Cu2Te (hexagonal, direct, uncertain, 300 K) | measured | band gap 1.1 eV
CuGaTe2 (p-type, 300 K) | measured | band gap 1.24 eV
LaF3 (approximate) | measured | band gap 10.0 eV
WSi2 (film, hexagonal, thermal gap from intrinsic-region sheet resistance, metastable phase, resistivity vs temperature, 800 to 900 K) | measured | band gap 0.4 eV
Cu2O | measured | band gap 2.06 eV
BaTiO3 (perovskite, approximate) | measured | band gap 3.3 eV
Ga0.5In0.5P (film, grown at 650 C, partially ordered) | measured | band gap 1.82 eV
Rb2Ag2GeSe4 (orthorhombic) | measured | band gap 1.83 eV
SiC (β) | measured | band gap 2.3 eV
InSb (intrinsic, 300 K) | measured | band gap 0.17 eV
Ar (solid, ionization to conduction band bottom) | measured | band gap 14.2 eV
Na3Sb (hexagonal, n-type photocathode) | measured | band gap 1.1 eV
Al0.48In0.52As | measured | band gap 1.56 eV
AlSb (F-43m, zincblende, extrapolated to 0 K, electrical measurements, 0 K) | measured | band gap 1.65 eV
SiC (6H, indirect, 0 K) | measured | band gap 3.03 eV
GaSb (cubic, direct) | measured | band gap 0.72 eV
FeSi2 (β, quasidirect) | measured | band gap 0.86 eV
LiInTe2 (I-42d, tetragonal, direct) | measured | band gap 1.5 eV
Si (unstrained) | measured | band gap 1.1 eV
CdTe (cubic, direct, 4.2 K) | measured | band gap 1.61 eV
GaSb (F-43m, sphalerite, direct, 298 K) | measured | band gap 0.73 eV
LiF | measured | band gap 13.6 eV
HfO2 (film, XPS energy loss) | measured | band gap 5.84 eV
C (cubic, indirect) | measured | band gap 5.45 eV
GaN (P63mc, film, wurtzite, away from stacking faults, uncertainty 0.3 eV, high spatial resolution EELS) | measured | band gap 3.4 eV
Ag3AsS3 (proustite, indirect, E perpendicular to c, optical absorption edge, in the basal plane, 300 K) | measured | band gap 2.0 eV
Zn0.97Mg0.03O (film, sputtered from MgO and ZnO targets) | measured | band gap 3.31 eV
ZnIn2Se4 (film, evaporated buffer layer) | measured | band gap 2.0 eV
Cs1.1Sn0.9Bi9.3Se15 (monoclinic) | measured | band gap 0.53 eV
BaB2O4 (β, direct, 298 K) | measured | band gap 6.43 eV
AgInS2 (chalcopyrite, direct, A transition, electroreflectance, 300 K) | measured | band gap 1.87 eV
EuO (Eu 4f7 level to bottom of 5d conduction band) | measured | band gap 1.1 eV